Cu (dilute, for Fe, 973 to 1348 K) | experimental | activation energy of diffusion 2.2 eV